By experiment, one obtains for CaAl2Si2O8 (298 K) a formation enthalpy of -4230 kJ/mol.

Measurements on Be(OH)2 (α, 298.15 K) yield a formation enthalpy of -903 kJ/mol.

By experiment, one obtains for FeF2 (TiO2 type) a formation enthalpy of -706 kJ/mol.

By experiment, one obtains for LiTaO3 (hexagonal, 298 K) a formation enthalpy of -1420 kJ/mol.

Measurements on NbC0.783 (298 K) yield a formation enthalpy of -121 kJ/mol.

By experiment, one obtains for BaSO4 (298 K) a formation enthalpy of -1470 kJ/mol.

Measurements on BeF2 (298 K) yield a formation enthalpy of -1000 kJ/mol.

By experiment, one obtains for V2O5 (298 K) a formation enthalpy of -1550 kJ/mol.